{"formula": "Rh (fcc, 293 K)", "source": "measured", "resistivity [μΩ cm]": 4.511}
{"formula": "Ru (P63/mmc, hcp, 293 K)", "source": "measured", "resistivity [μΩ cm]": 7.4}